{"formula": "LiTaO3 (listed as phase transition)", "source": "experimental", "ferroelectric Curie temperature [°C]": 665}
{"formula": "Ba0.8Pb0.2TiO3 (ceramic)", "source": "experimental", "ferroelectric Curie temperature [°C]": 180}
{"formula": "KSr2Nb5O15 (11 mol% K2O, 40 SrO, 49 Nb2O5)", "source": "experimental", "ferroelectric Curie temperature [°C]": 155}
{"formula": "PbTiO3 (first-order, cubic to tetragonal)", "source": "experimental", "ferroelectric Curie temperature [°C]": 493}
{"formula": "BaTiO3 (perovskite, cubic to tetragonal ferroelectric transition)", "source": "experimental", "ferroelectric Curie temperature [°C]": 120}
{"formula": "Bi0.5Na0.5TiO3 (ceramic, rhombohedral perovskite)", "source": "experimental", "ferroelectric Curie temperature [°C]": 320}
{"formula": "Sr0.67Ba0.33Nb2O6", "source": "experimental", "ferroelectric Curie temperature [°C]": 62}
{"formula": "LiNbO3 (stoichiometric, undoped)", "source": "experimental", "ferroelectric Curie temperature [°C]": 1200}
{"formula": "Sr0.75Ba0.25Nb2O6 (tetragonal tungsten bronze)", "source": "experimental", "ferroelectric Curie temperature [°C]": 56}
{"formula": "NH4IO3 (Pna21, III, orthorhombic, III-II transition; reported values range from 82 to 95 C)", "source": "experimental", "ferroelectric Curie temperature [°C]": 82}
{"formula": "Ba0.8Sr0.2TiO3 (ceramic, tetragonal)", "source": "experimental", "ferroelectric Curie temperature [°C]": 80}
{"formula": "Pb0.92La0.08Zr0.7Ti0.3O3 (ceramic)", "source": "experimental", "ferroelectric Curie temperature [°C]": 85}